Values from experiment

composition	Young's modulus (measured) [GPa]
MgO (Fm-3m, rock salt, along [100])	245
MoS2 (two-dimensional sheet, error 100 GPa)	270
BN (ceramic, parallel to grain, 298 K)	85.5
Al2O3 (ceramic, 99.1-99.6% pure, density 3.90-3.95 g/cm3)	380
TiO2 (P42/mnm, rutile)	290
Ti (polycrystal, commercially pure, tensile, 298 K)	108
TiN (Fm-3m, film, rock-salt)	330
Al2O3 (ceramic, packaging substrate material)	262
P (Cmce, black phosphorus, suspended thin exfoliated strips (phosphorene), along armchair)	27.2
Al (approximate value)	70
SiC (ceramic, sintered with additives, not fully dense)	408
ZrO2 (ceramic, sample density 5.65 g/cm3)	142
Ge25Se75 (amorphous)	21.36
Al2O3 (film, 1.5 um sputtered film on SS304, about 60 nm depth)	270
SiC (ceramic, pressureless sintered, commercial grade)	410
CeIrIn5 (tetragonal, derived from measured stiffnesses, along a, 295 K)	129
C (diamond, natural diamond)	1190
Au (polycrystal, electroplated foil, 20 um thick, annealed at 150 C)	62.8
NaF (polycrystal, cubic, 293 K)	77
SiC (ceramic, α, sintered, density 3.16 g/cm3)	400
Pt (polycrystal, medium wire)	168.2
Al2O3 (implant material)	350
Ru (P63/mmc, hcp)	413.8
Mg (polycrystal)	46.195